Experimental results

According to lab measurements, (Ni(NH3)6)Cl2 (298.15 K) has a formation enthalpy of -994.1 kJ/mol.

According to lab measurements, FeCl3(NH3)6 (298 K) has a formation enthalpy of -894.1 kJ/mol.

According to lab measurements, WO3 (yellow, 298 K) has a formation enthalpy of -840 kJ/mol.

In the laboratory, SrCO3 (298 K) shows a formation enthalpy of -1219.2 kJ/mol.

In the laboratory, Ni(NO3)2(H2O)6 (298 K) shows a formation enthalpy of -2223.4 kJ/mol.

According to lab measurements, SrO (298 K) has a formation enthalpy of -589.9 kJ/mol.

In the laboratory, Mg0.17UO2.95 (298.15 K) shows a formation enthalpy of -1291.4 kJ/mol.

In the laboratory, CaF2 (298 K) shows a formation enthalpy of -1222 kJ/mol.

In the laboratory, SiO2 (298 K) shows a formation enthalpy of -905.5 kJ/mol.

According to lab measurements, EuBr2 (tetragonal) has a formation enthalpy of -745 kJ/mol.

In the laboratory, LiBO2 shows a formation enthalpy of -1017.9 kJ/mol.

According to lab measurements, SiC (α, 298 K) has a formation enthalpy of -62.76 kJ/mol.

According to lab measurements, UO2F2 has a formation enthalpy of -1653 kJ/mol.

In the laboratory, Mg(OH)2 (brucite, 298 K) shows a formation enthalpy of -924.97 kJ/mol.

According to lab measurements, RbF (298 K) has a formation enthalpy of -552.2 kJ/mol.

In the laboratory, GeO2 (amorphous) shows a formation enthalpy of -540 kJ/mol.